Laboratory data

CuS (at 589 nm, covellite, maximum over orientations, anisotropic) | experimental | reflectance 24 %